Laboratory data

When Hf (5p3/2, for Hf) is measured, the core-level binding energy is 29.9 eV. When FeOOH (film, 1s, component in mixed corrosion film on steel, for O) is measured, the core-level binding energy is 531.5 eV. When Al (2p, metal, for Al) is measured, the core-level binding energy is 72.7 eV. When Ga2O3 (3d5/2, referenced to adventitious C 1s at 284.9 eV, for Ga) is measured, the core-level binding energy is 20.2 eV. When Sm (3p3/2 (M3), relative to Fermi level, for Sm) is measured, the core-level binding energy is 1422 eV. When Ti (3p3/2, relative to Fermi level, for Ti) is measured, the core-level binding energy is 32.6 eV. When NiO (2p3/2, lower-energy component of double peak, C 1s at 284.6 eV, for Ni) is measured, the core-level binding energy is 854.2 eV. Researchers measured V2O5 (2p3/2, C 1s = 285.0 eV reference, for V) and found that its core-level binding energy is 517.6 eV. Researchers measured Li (1s, relative to Fermi level, for Li) and found that its core-level binding energy is 54.75 eV. Researchers measured Si32.1C12.8N55.1 (film, 2p, Si-N bonding, mixed crystalline and amorphous film, for Si) and found that its core-level binding energy is 102.7 eV. Researchers measured MnBi4Te7 (4f7/2, for Bi) and found that its core-level binding energy is 157.71 eV. When Na2TeO4 (3s, for Te) is measured, the core-level binding energy is 1011 eV. When Th (4d3/2, for Th) is measured, the core-level binding energy is 714 eV. Researchers measured CuO (film, Cu 2p, in inner corrosion film on steel, for Cu) and found that its core-level binding energy is 933.75 eV. When Fe3O4 (2p, lower of two lines, for Fe) is measured, the core-level binding energy is 708.3 eV. Researchers measured K3Fe(CN)6 (3p, for Fe) and found that its core-level binding energy is 56 eV.